Measurements on CdTe yield a stacking-fault energy of 0.01 J/m².
By experiment, one obtains for Cu0.948Al0.052 (2.3 wt% Al) a stacking-fault energy of 0.02 J/m².
Measurements on Ag yield a stacking-fault energy of 0.0228 J/m².
Measurements on Ni3Al (Pm-3m, L1_2, superlattice intrinsic stacking fault (SISF)) yield a stacking-fault energy of 0.01 J/m².
Measurements on Al ((111) face, extrinsic fault) yield a stacking-fault energy of 0.2 J/m².
Measurements on ZnO ((0001) face, basal-plane fault between partials of a basal edge dislocation) yield a stacking-fault energy of 0.14 J/m².
By experiment, one obtains for CdTe a stacking-fault energy of 0.011 J/m².
Measurements on Co0.669Ni0.331 (intrinsic fault, 773 K) yield a stacking-fault energy of 0.028 J/m².
Measurements on Cu0.95Si0.05 (intrinsic fault, 298 K) yield a stacking-fault energy of 0.018 J/m².
By experiment, one obtains for Ni78Al22 (complex stacking fault, from dislocation dissociation width) a stacking-fault energy of 0.235 J/m².
Measurements on Ag yield a stacking-fault energy of 0.02 J/m².
By experiment, one obtains for Mo0.97Nb0.03Si2 (I4/mmm, (110) face, C11b, nominal composition) a stacking-fault energy of 0.315 J/m².
Measurements on Ni74Al26 (Pm-3m, L12, complex stacking fault (CSF) on {111}, from superdislocation dissociation) yield a stacking-fault energy of 0.277 J/m².
Measurements on Al (corrected for vacancy supersaturation) yield a stacking-fault energy of 0.16 J/m².
Measurements on Cu0.84Al0.16 (intrinsic fault, 298 K) yield a stacking-fault energy of 0.006 J/m².
Measurements on Ag (intrinsic) yield a stacking-fault energy of 0.016 J/m².